composition, source, density [g/cm³]
CuInSnS4 (cubic), measured, 4.906
Ta (bcc), measured, 16.68
"Al13Fe4 (C2/m, monoclinic)", measured, 3.847
Mg (hexagonal), measured, 1.74
Yb (298 K), measured, 6.959
"(NH4)2SO4 (mascagnite, specific gravity of mineral, 298 K)", measured, 1.768
"W (reinforcement filament or whisker, from specific gravity)", measured, 19.3
Ac (298 K), measured, 10.1
NbP (α-NbP), measured, 6.4
"K2ZrSi6O15 (dalyite, triclinic)", measured, 2.84
Ga (near STP), measured, 5.904
"Ti (P63/mmc, α, hexagonal close-packed, 293 K)", measured, 4.507
BeO (293 K), measured, 3.03
"Cu7As (algodonite, orthorhombic)", measured, 8.6
Na (initial density of shock-compression samples), measured, 0.97
"Pb (vacuum-distilled, then compressed, 293 K)", measured, 11.347
"Al2O3 (ceramic, hot pressed, approximate, 298 K)", measured, 3.9
YAlO3 (orthorhombic distorted perovskite), measured, 5.35
"Fe (Im-3m, δ, solid at melting point, 1809 K)", measured, 7.265
"C (Fd-3m, diamond, natural diamond, 298 K)", measured, 3.5
"Ba2Co2Fe12O22 (Y-type, X-ray density)", measured, 5.4
TiO2 (rutile), measured, 4.25
"Al(OH)3 (P-31m, bayerite)", measured, 2.53
"Ba2SnS4(H2O)11 (triclinic, calculated from X-ray cell)", measured, 2.647
InSb (300 K), measured, 5.78
(NH4)2Ca2V10O28(H2O)15, measured, 2.4
Pb2Cu(CrO4)(AsO4)(OH) (fornacite), measured, 6.27
La2(MoO4)3 (given as specific gravity), measured, 4.77
"In(OH)3 (cubic, 298 K)", measured, 4.4
"CdSe (P63mc, wurtzite)", measured, 5.68
(CaO)4(Al2O3)3(H2O)3 (orthorhombic), measured, 2.71
"Al2SiO5 (Pnnm, andalusite, specific gravity of natural mineral)", measured, 3.16